Values from experiment

## Mo
Measured results
work function: 4.3 eV

## C
Measured results
work function: 4.1 eV